Values from experiment

Q: What Néel temperature has been measured for NdFe3(BO3)4?
A: 33 K.

Task: give the experimental result for NiPS3 (C2/m).
Answer: Néel temperature 155 K

Q: What Néel temperature has been measured for Ho0.9Tb0.1 (onset of helical order)?
A: 144 K.

Q: What Néel temperature has been measured for LiCuVO4 (3D spin-spiral order, zero field)?
A: 2.5 K.

Q: What Néel temperature has been measured for PrBa2Cu3O7 (Pr moment ordering; normally prepared, little or no O(5) occupancy, for Pr)?
A: 17 K.

Q: What Néel temperature has been measured for KNiF3 (cubic perovskite)?
A: 246 K.

Task: give the experimental result for Sm3Ga5O12 (garnet, cluster of several single crystals).
Answer: Néel temperature 0.967 K

Q: What Néel temperature has been measured for CrF2 (rutile)?
A: 53 K.